Measured properties

## AgSbTe2 (298 K)
Measured results
thermal conductivity: 0.6 W/(m K)

## SiO2 (quartz, along c, 673 K)
Measured results
thermal conductivity: 4.31 W/(m K)

## Ag (473 K)
Measured results
thermal conductivity: 417 W/(m K)

## Bi2Se3 (R-3m, tetradymite type, 298 K)
Measured results
thermal conductivity: 2.7 W/(m K)

## C (graphite, pyrolytic graphite, through-plane, typical value, along c)
Measured results
thermal conductivity: 3.5 W/(m K)

## MgO (298 K)
Measured results
thermal conductivity: 40 W/(m K)

## Cr (Im-3m, bcc)
Measured results
thermal conductivity: 93.9 W/(m K)

## TiC (cubic face-centered)
Measured results
thermal conductivity: 28.9 W/(m K)